Laboratory data

composition	Young's modulus (lab-measured) [GPa]
Si3N4 (ceramic)	241
Mg (polycrystal, typical value)	41
ZnS (grade ZnS(s))	74.5
MoS2 (few-layer suspended flake membrane, 5-8 nm thick, in a switch, in the basal plane)	170
Ti50Be40Zr10 (amorphous, metallic glass)	105
ZrB2	489
Cu (typical value)	125
SiC (ceramic, α, sintered, density 3.12 g/cm3)	410
Al87Fe8.7Gd4.3 (amorphous)	53
Pb (293 K)	15.7
CuInSe2	68.8
GaAs (along [001])	85.9
Pt (Fm-3m, fcc)	172
BeO (P63mc, bromellite)	395
Al2O3 (R-3c, polycrystal, α, fine-grained fibre, >99% Al2O3, density 3.9 g/cm3, 298 K)	373
TiB2 (ceramic, hot-pressed, 99.5% dense)	512
Fe (99.8% pure)	219
MgO (derived from single-crystal compliances, along [110], 298 K)	316.4
AlN (ceramic, hot pressed, 293 K)	345
Al (annealed)	68.5
Fe3O4 (Fd-3m, (100) face, magnetite, indentation modulus, assuming Poisson's ratio 0.31, natural crystal, along [100])	174
Al2O3 (ceramic, 811 K)	324
Al2O3 (ceramic, >99% Al2O3, mean of various manufacturers)	380
BeO (ceramic, 99.5% beryllia, nominal)	338
W (polycrystal, average modulus, 298 K)	414
SiO2 (amorphous, film, thermal oxide, 298 K)	64
Cu (polycrystal, cast commercial copper, 99.95% min Cu+Ag, 293 K)	117
SiC (1373 K)	359.9
VC (cubic face-centered)	431
MgAl2O4 (Fd-3m, ceramic, spinel, spark plasma sintered at 1400 °C)	285
Pb (293 K)	14.71
Ti0.7Nb0.3 (polycrystal, β, annealed 800 C, water quenched)	66